Experiment gives TiN (film, approximate, microhardness) a Vickers hardness of 2300 kgf/mm².
Experiment gives WC (hexagonal) a Vickers hardness of 1780 kgf/mm².
Experiments find that FeCoNiCrAl3Cu (polycrystal, vacuum arc-melted) has a Vickers hardness of 655 kgf/mm².
Experiment gives Mo2C a Vickers hardness of 1950 kgf/mm².
Experiments find that AlN (load 1 N) has a Vickers hardness of 1530 kgf/mm².
Experiment gives Tc (polycrystal, annealed at 950 C, Tc-99) a Vickers hardness of 151 kgf/mm².
Experiments find that Er (hcp, 10 kg load) has a Vickers hardness of 42 kgf/mm².
Experiments find that WC (hexagonal, microhardness, 50 g load) has a Vickers hardness of 2400 kgf/mm².
Experiment gives Mg12Nd (293 K) a Vickers hardness of 169 kgf/mm².
Experiments find that BN (hexagonal) has a Vickers hardness of 230 kgf/mm².
Experiment gives Th (99.95% pure) a Vickers hardness of 38 kgf/mm².
Experiments find that SiO2 (quartz) has a Vickers hardness of 1180 kgf/mm².